formula	shear modulus (measured) [GPa]
H2O (hexagonal ice, Hill average from single-crystal elastic constants, 250 K)	3.3
AlSb (F-43m, zincblende, on (111) plane, derived from elastic constants, along in (111) plane)	28.89
Mg2Al4Si5O18 (cordierite)	54
SiO2 (amorphous, fibre)	28.32